Q: What ferroelectric Curie temperature has been measured for NaNO2 (ferroelectric to incommensurate transition; paraelectric above 437.7 K)?
A: 436.3 K.

Task: give the experimental result for CaMn7O12 (R-3, polycrystal, rhombohedral, magnetically induced polarisation).
Answer: ferroelectric Curie temperature 90 K

Q: What ferroelectric Curie temperature has been measured for PbBi2Ta2O9 (bismuth layer structure)?
A: 703 K.

Task: give the experimental result for Bi0.5Na0.5TiO3 (ceramic, at 1 MHz).
Answer: ferroelectric Curie temperature 603 K